## As4S4 (incongruent)
Measured results
melting point: 569 K

## GaP (F-43m, zincblende, under equilibrium vapour pressure of 30 atm)
Measured results
melting point: 1740 K

## Sb2Se3 (orthorhombic)
Measured results
melting point: 890 K

## Mo3Si
Measured results
melting point: 2300 K

## GaCl2 (orthorhombic)
Measured results
melting point: 437 K

## AgBr
Measured results
melting point: 700 K

## VO (Fm-3m, NaCl type)
Measured results
melting point: 2060 K

## PF3 (triple point)
Measured results
melting point: 122 K

## ZnCl2 (tetragonal)
Measured results
melting point: 591 K

## Er3Ga5O12
Measured results
melting point: 2040 K

## U0.8Pu0.2N (Fm-3m, rock-salt)
Measured results
melting point: 3050 K

## CdI2
Measured results
melting point: 666 K